Laboratory data

## Nd (P63/mmc, dhcp, along c)
Measured results
unit cell: c = 11.797 Å

## Tm3Cu4Sn4 (powder, monoclinic, C12/m1 cell setting, 295 K)
Measured results
unit cell: a = 15.989 Å, b = 4.39 Å, c = 6.893 Å